Measured properties

In the laboratory, Li2SO4 shows a heat of fusion of 7.3 kJ/mol.
In the laboratory, CoCl2 shows a heat of fusion of 46 kJ/mol.
According to lab measurements, Si (Fd-3m, diamond structure) has a heat of fusion of 50.208 kJ/mol.
In the laboratory, CsBO2 shows a heat of fusion of 27 kJ/mol.
According to lab measurements, AlBr3 has a heat of fusion of 11.3 kJ/mol.
According to lab measurements, Sb has a heat of fusion of 20.1 kJ/mol.
According to lab measurements, MgF2 has a heat of fusion of 58.5 kJ/mol.
According to lab measurements, Ne (solid) has a heat of fusion of 0.32 kJ/mol.